Measurements on KFeCl4 yield a melting point of 243 °C. Measurements on ReO2F3 yield a melting point of 90 °C.